[experimental] CuCr2Se4 (Fd-3m, spinel, normal spinel): unit cell = a = 10.357 Å
[experimental] Fe17Tb2C (R-3m, powder, 300 K): unit cell = a = 8.607 Å, c = 12.462 Å
[experimental] Pd (cF4, 298 K): unit cell = a = 3.89 Å
[experimental] VC0.87 (Fm-3m, B1 (NaCl type)): unit cell = a = 4.163 Å
[experimental] KMgF3 (Pm-3m, perovskite): unit cell = a = 3.98 Å
[experimental] LaNiO3 (pseudocubic, pseudocubic cell): unit cell = a = 3.83 Å
[experimental] K2ReH9: unit cell = a = 9.61 Å, c = 5.51 Å
[experimental] K2Mg(SO4)2(H2O)6 (picromerite): unit cell = a = 9.06 Å, b = 12.26 Å, c = 6.107 Å
[experimental] Hg2(NO3)2(H2O)2 (monoclinic): unit cell = a = 8.64 Å, b = 7.52 Å, c = 6.3 Å
[experimental] KGd2Fe4As4O2 (I4/mmm, 12442): unit cell = a = 3.897 Å, c = 30.67 Å
[experimental] FePS (arsenopyrite type, 298 K): unit cell = b = 5.54 Å
[experimental] FeSb2O4 (P42/mbc, schafarzikite, natural mineral): unit cell = a = 8.59 Å, c = 5.913 Å
[experimental] CrIn8S13 (spinel, CrS-In2S3 solid solution): unit cell = a = 10.7 Å
[experimental] BiScO3 (monoclinic): unit cell = a = 9.89 Å, b = 5.822 Å, c = 10.047 Å
[experimental] Sr2MnGaO5.41 (powder, orthorhombic Bmmm): unit cell = a = 5.363 Å, b = 8.019 Å, c = 5.407 Å
[experimental] HI (II, 100 K): unit cell = a = 6.049 Å, b = 6.127 Å, c = 6.566 Å